When Pd4Cu3Zn (at 650 nm, bortnikovite, tetragonal, natural mineral with minor Pt and Fe) is measured, the reflectance is 65.4 %.

When Pb14As6S23 (P21/m, at 580 nm, jordanite, R2, higher polarised reflectance) is measured, the reflectance is 41.1 %.

Researchers measured Ag (film, at 400 nm) and found that its reflectance is 93.8 %.

Researchers measured MoS2 (at 420 nm, molybdenite, maximum) and found that its reflectance is 55 %.

When NaCrS2 (R-3m, at 400 nm, caswellsilverite, R2 of anisotropic grain, polarised light) is measured, the reflectance is 19.3 %.

When Cu6Fe2SnS8 (P-4m2, at 580 nm, mawsonite, R1, polished section) is measured, the reflectance is 25.6 %.

When MnS (Fm-3m, at 625 nm, alabandite, natural mineral, mean of measurements, in air) is measured, the reflectance is 22.3 %.

When NiAs (P63/mmc, niccolite, orange light, along c) is measured, the reflectance is 55.2 %.

When CuAsS (Pna21, at 580 nm, lautite, R2, higher polarised reflectance) is measured, the reflectance is 31.1 %.

When PbO (massicot, rounded value) is measured, the reflectance is 20 %.

Researchers measured GeO2 (P42/mnm, at 470 nm, argutite (rutile type)) and found that its reflectance is 11.6 %.

When Pd3HgTe3 (at 470 nm, temagamite, R2) is measured, the reflectance is 52.8 %.

Researchers measured FeAs2 (at 700 nm, löllingite, maximum) and found that its reflectance is 53 %.

Researchers measured Cu (film, at 1060 nm, evaporated film, 298 K) and found that its reflectance is 98 %.

Researchers measured Ag (film, at 400 nm, freshly evaporated mirror coating, normal incidence) and found that its reflectance is 95.6 %.

Researchers measured Ge (at 206.6 nm) and found that its reflectance is 65.3 %.

Researchers measured Ag (film, at 400 nm, fresh film, approximate average) and found that its reflectance is 89 %.

Researchers measured Ni (at 550 nm, polished) and found that its reflectance is 64 %.

When Ti (at 10000 nm, electron-beam melted, polished, rms roughness 0.18 um, 298 K) is measured, the reflectance is 84.3 %.

When PbS (at 400 nm, galena, polished ore, in air, mean of many measurements) is measured, the reflectance is 47.1 %.

When FeAsS (at 546 nm, arsenopyrite, along b) is measured, the reflectance is 51.8 %.

Researchers measured CaSO4 (at 22000 nm, anhydrite, along c) and found that its reflectance is 2.5 %.

When Si (7.5e+19 carriers per cm³, at 2000 nm, n-type, heavily P-doped, polished, in vacuum, 298 K) is measured, the reflectance is 28.4 %.

When W (at 650 nm, polished surface, 293 K) is measured, the reflectance is 48.5 %.

Researchers measured Mo (at 1500 nm, polished, converted from hemispherical illumination, 5° viewing, 294 K) and found that its reflectance is 77 %.